Reported measurements

Experiments find that KH2PO4 (at 550 nm, in the basal plane) has a refractive index of 1.507. Experiment gives Cu (film, at 1000 nm) a refractive index of 0.197. Experiments find that CaU6O19(H2O)11 (at 589 nm, becquerelite, middle principal value) has a refractive index of 1.825. Experiment gives CaSO4 (at 589 nm, anhydrite, mean of principal indices) a refractive index of 1.59. Experiment gives Cu2(OH)3Cl (at 589 nm, paratacamite, middle principal value) a refractive index of 1.842. Experiments find that Zn3(PO4)2(H2O)4 (at 589 nm, middle principal value) has a refractive index of 1.625. Experiment gives ZnS (film, at 550 nm) a refractive index of 2.37. Experiment gives NaB3O5(H2O)2 (C2/c, at 589 nm, ameghinite, middle principal value) a refractive index of 1.528. Experiments find that MnCl2 (R-3m, at 589 nm, scacchite, in the basal plane) has a refractive index of 1.708. Experiment gives TiO1.99 (film, at 632.8 nm, ALD at 230 C, as deposited) a refractive index of 2.32. Experiments find that NaAl(SO4)2(H2O)12 (at 486 nm, alum, relative to air, 290 to 301 K) has a refractive index of 1.4441. Experiment gives K2Co(SO4)2(H2O)6 (at 589 nm, middle principal value) a refractive index of 1.4865. Experiments find that Sb2S3 (film, representative value for 1-8 um) has a refractive index of 2.7. Experiment gives Ca4Fe2Al2O10 a refractive index of 1.98. Experiments find that KAl2(PO4)2F(H2O)4 (at 589 nm, middle principal value) has a refractive index of 1.53. Experiment gives NaK3(SO4)2 (at 589 nm, aphthitalite, along c) a refractive index of 1.498. Experiments find that Na6Mg(SO4)4 (at 589 nm, vanthoffite, least principal value) has a refractive index of 1.485. Experiments find that PbTe (at 413.3 nm) has a refractive index of 1. Experiments find that RbTiOPO4 (at 1064 nm, greatest principal value, 293 K) has a refractive index of 1.854. Experiment gives Gd(Ag(CN)2)3(H2O)3 (at 589 nm, greatest principal value) a refractive index of 1.719. Experiment gives Pb2Al4(CO3)4(OH)8(H2O)3 (Pmma, at 589 nm, dundasite, approximate, middle principal value) a refractive index of 1.716. Experiments find that Cs3Sb (film, at 600 nm) has a refractive index of 3.3. Experiment gives KBrO3 (R3m, at 589 nm, trigonal, in the basal plane) a refractive index of 1.678. Experiments find that AlN (film, at 250 nm) has a refractive index of 1.98.